| composition | refractive index, experimental |
|---|---|
| CsGa(SO4)2(H2O)12 (Pa-3, at 589 nm, H4_13) | 1.461 |
| CaFCl (P4/nmm, at 589 nm, rorisite, in the basal plane) | 1.668 |